Researchers measured BaF2 (anion Frenkel pair, for F) and found that its Frenkel pair formation energy is 44 kcal/mol.